{"formula": "SrCO3 (Pnma, strontianite)", "source": "lab-measured", "density [g/cm³]": 3.8}
{"formula": "LaCl3", "source": "lab-measured", "density [g/cm³]": 3.8}
{"formula": "S (native)", "source": "lab-measured", "density [g/cm³]": 2}
{"formula": "CaMgSi2O6 (C2/c, diopside)", "source": "lab-measured", "density [g/cm³]": 3.3}
{"formula": "Sb2S3 (Pnma, stibnite, Pnma, X-ray density)", "source": "lab-measured", "density [g/cm³]": 4.6}
{"formula": "Co2Si (α (orthorhombic))", "source": "lab-measured", "density [g/cm³]": 7.4}
{"formula": "UO2.005", "source": "lab-measured", "density [g/cm³]": 11}
{"formula": "Ce2(SO4)3(H2O)8", "source": "lab-measured", "density [g/cm³]": 2.9}
{"formula": "SrFe12O19 (hexagonal ferrite)", "source": "lab-measured", "density [g/cm³]": 5.1}
{"formula": "Cu(UO2)2(AsO4)2(H2O)8 (P42/n, meta-zeunerite)", "source": "lab-measured", "density [g/cm³]": 3.9}
{"formula": "Ni0.776Fe0.224 (nominal 78.5% Ni by weight, quenched from 600 C)", "source": "lab-measured", "density [g/cm³]": 8.6}
{"formula": "KHSO4 (mercallite, artificial crystals)", "source": "lab-measured", "density [g/cm³]": 2.3}
{"formula": "Na4Al4Si20O48(H2O)13 (sodium dachiardite, monoclinic)", "source": "lab-measured", "density [g/cm³]": 2.2}
{"formula": "Na2SO4(H2O)10 (mirabilite, specific gravity of mineral)", "source": "lab-measured", "density [g/cm³]": 1.5}
{"formula": "La0.75Sr0.25Cr0.2Mn0.5Ti0.3O3 (R-3c, powder, rhombohedral perovskite, theoretical density from lattice parameters, 298 K)", "source": "lab-measured", "density [g/cm³]": 6.4}
{"formula": "LuBO3", "source": "lab-measured", "density [g/cm³]": 6.9}
{"formula": "CeCO3F (bastnasite, natural mineral, specific gravity, Ce partly replaced by other rare earths)", "source": "lab-measured", "density [g/cm³]": 5}
{"formula": "SnTe3O8 (cubic, calculated from lattice parameter)", "source": "lab-measured", "density [g/cm³]": 6}
{"formula": "Cu2SnS3 (ZnS type, directly measured, not X-ray)", "source": "lab-measured", "density [g/cm³]": 4.7}
{"formula": "TlI (one of two forms listed, form not named)", "source": "lab-measured", "density [g/cm³]": 7.1}
{"formula": "Yb3Fe5O12 (Ia-3d, garnet)", "source": "lab-measured", "density [g/cm³]": 7.1}
{"formula": "Sn2SI2 (α, monoclinic)", "source": "lab-measured", "density [g/cm³]": 5.1}
{"formula": "Na2Ca2Al6Si9O30(H2O)8 (C2, mesolite)", "source": "lab-measured", "density [g/cm³]": 2.3}
{"formula": "MnO2 (P42/mnm, pyrolusite, 298 K)", "source": "lab-measured", "density [g/cm³]": 5.2}